Measured properties

formula	superconducting temperature (lab-measured) [K]
Nb2SnV (Pm-3n, A15)	9.8
Nb3Sn (Pm-3n, polycrystal, Cr3Si type, arc-melted, annealed at 1500 C)	16
Nb3Sb (Pm-3n, A15, approximate value)	0.2
La1.35Pr0.45Sr0.2CuO4 (transition midpoint)	21
Eu0.75Ca0.25RbFe4As4 (P4/mmm, polycrystal, 1144-type, approximate onset of diamagnetism)	36
Hg0.7Cr0.3Sr2CaCu2O6.2 (polycrystal, 1212, onset, nominal composition, synthesised at 6 GPa)	80
YBa2Cu3O7 (nominal formula, oxygen-deficient by unstated amount)	95
Mo3Ge (zero-disorder value)	1.4
Pb0.5Sr2.5Y0.5Ca0.5Cu2O7 (approximate, nominal oxygen content, oxygen deficient)	59
HgBa2CaCu2O6 (P4/mmm, Hg-1212, approximate)	112
Tl2Ba1.4Sr0.6CaCu2O8 (zero resistance)	94
Yb2.75C60	6
PbSr2Ca2Cu3O9	122
W3O (film, A15)	1.1
YBa2Cu3O7 (ceramic, orthorhombic 1-2-3, transition midpoint; oxygen content 7-delta)	95
NbN0.8 (tetragonal)	8.9
Ti (bulk)	0.39
Cr3Ru (Pm-3n, β-W type)	3.3
NaC2 (intercalated under pressure)	5
YNiBC (double-layer borocarbide)	0.7
Nb3Ge (Pm-3n, film, A15, sputtered film, approximate value)	23
Ta20Nb21Hf20Zr20Ti19 (bcc, arc melted, nominal composition)	6.9
MoRh2 (ε, hexagonal)	2
YBa2Cu3O7 (ceramic, onset, mean of 7 samples, 135Ba-enriched)	95
AgBi2	3
GeNb3 (quenched)	17
K2RbC60	23
BaPb0.7Bi0.3O3 (perovskite, approximate)	13
Li0.09ZrNCl (powder, YOF type)	14
Nb (crystalline)	9.3
SN ((SN)x polymer crystal)	0.26
Nb3Ge (representative value, depends on fabrication)	23